Experimental results

Q: What unit cell has been measured for USi (FeB type)?
A: a = 7.65 Å, b = 3.9 Å, c = 5.65 Å.

Q: What unit cell has been measured for K8In8Ge5As17 (monoclinic)?
A: a = 18.396 Å, b = 19.087 Å.

Task: give the experimental result for ZrAl3 (tetragonal).
Answer: unit cell a = 4.01 Å, c = 17.32 Å

Task: give the experimental result for Ni48Mn39In12Si1 (Pm-3m, polycrystal, B2, ribbon annealed at 1173 K, 298 K).
Answer: unit cell a = 2.992 Å

Task: give the experimental result for Fe (δ, bcc, 1698 K).
Answer: unit cell a = 2.93 Å

Task: give the experimental result for LiB(OH)4(H2O)6 (P3).
Answer: unit cell a = 6.553 Å

Task: give the experimental result for Ca5(PO4)3Cl (apatite, pseudohexagonal cell).
Answer: unit cell a = 9.628 Å, c = 6.764 Å

Task: give the experimental result for Rb2Ag2GeS4 (monoclinic).
Answer: unit cell b = 22.116 Å